KInSn2S6 possesses a gap of 2.17 eV. Ni3Sn4 has a gap of 0 eV. It is a metal.